Experimental results

formula & method & melting point [°C] \\
\hline
CaCl2 & experiment & 770 \\
Bi2Te3 (maximum melting point, at 40.05 at.% Bi) & experiment & 585 \\
Ca3Al2O6 & experiment & 1538 \\
Al (Fm-3m, fcc) & experiment & 660.1 \\
ZrF4 (at 0.11 MPa) & experiment & 910 \\
Cu (99.9% commercial copper) & experiment & 1080 \\
MoC (face-centered cubic) & experiment & 2695 \\
SeCl4 (triple point) & experiment & 305 \\